Zr0.85Ca0.15O1.85 (Fm-3m, fluorite, for Ca, 1823 to 2073 K) by measurement -> activation energy of diffusion 4.2844 eV
Mo (for O) by measurement -> activation energy of diffusion 0.95401 eV
InP (for In) by measurement -> activation energy of diffusion 3.85 eV
Si (atomic hydrogen, from high-temperature data, for H) by measurement -> activation energy of diffusion 0.48 eV